formula, source, resistivity [μΩ cm]
Pt0.95Au0.05 (273 K), experimental, 18.5
"Os (P63/mmc, hcp, 273 K)", experimental, 8.8
"YBa2Cu3O7 (approximate value, normal state, in the basal plane, 100 K)", experimental, 50
Al (technical conductor grade), experimental, 2.8